Experimental results

By experiment, one obtains for VCl3 a unit cell of a = 6.01 Å, c = 17.34 Å.